Experiments find that Se (trigonal, isotropic value calculated from elastic data) has a Young's modulus of 23.4 GPa.

Experiment gives Si3N4 (α, trigonal) a Young's modulus of 320 GPa.

Experiments find that Co (polycrystal, 99.6% purity, 1173 K) has a Young's modulus of 144.16 GPa.

Experiments find that Si (along [110]) has a Young's modulus of 168.4 GPa.

Experiments find that SiC (filament) has a Young's modulus of 560 GPa.

Experiment gives Pt (electrodeposit) a Young's modulus of 152 GPa.

Experiment gives Si3N4 (whisker, tensile modulus along whisker axis) a Young's modulus of 380 GPa.

Experiments find that Au (293 K) has a Young's modulus of 71 GPa.

Experiment gives BeO (ceramic, density 2.92 g/cm3) a Young's modulus of 324 GPa.

Experiments find that Si ((100) face) has a Young's modulus of 130 GPa.

Experiments find that ThO2 (ceramic, with 0.5% CaO, 573 K) has a Young's modulus of 236.35 GPa.

Experiments find that C (Fd-3m, diamond) has a Young's modulus of 1128 GPa.

Experiments find that W2C has a Young's modulus of 420.58 GPa.

Experiments find that SiO2 (amorphous, fused silica) has a Young's modulus of 69.3 GPa.

Experiments find that BN (polycrystal, cubic, 298 K) has a Young's modulus of 909 GPa.

Experiments find that Fe (bcc) has a Young's modulus of 208.2 GPa.

Experiment gives Zn (polycrystal, hexagonal) a Young's modulus of 98 GPa.

Experiments find that C (Fd-3m, diamond) has a Young's modulus of 1142 GPa.

Experiment gives Ta (293 K) a Young's modulus of 189.5 GPa.

Experiment gives Mn (α-Mn) a Young's modulus of 191 GPa.

Experiments find that Cu3Sn (Cmcm, orthorhombic) has a Young's modulus of 134 GPa.

Experiments find that Be3Al2Si6O18 (beryl, in the basal plane) has a Young's modulus of 225.6 GPa.

Experiment gives Cu (along [100]) a Young's modulus of 65 GPa.

Experiment gives (ZrO2)0.972(Y2O3)0.028 (ceramic, tetragonal, 99.9% dense, sintered at 1400 C, minor cubic phase) a Young's modulus of 217 GPa.

Experiments find that Cu0.7Zn0.3 has a Young's modulus of 105 GPa.

Experiment gives Co (polycrystal, cast) a Young's modulus of 210 GPa.

Experiment gives Al (Fm-3m, fcc, 99.5% purity) a Young's modulus of 72 GPa.

Experiments find that Ti60B35Si5 (amorphous) has a Young's modulus of 110 GPa.

Experiments find that Zn has a Young's modulus of 96.5 GPa.

Experiments find that Ti0.45Cr0.55N (film, vacuum-arc coating, 1.0 kV pulsed bias) has a Young's modulus of 333 GPa.

Experiments find that TiAl (P4/mmm, polycrystal, L1_0 (gamma), single-phase, composition off-stoichiometric, as extruded, 298 K) has a Young's modulus of 176.9 GPa.

Experiment gives GaN a Young's modulus of 320 GPa.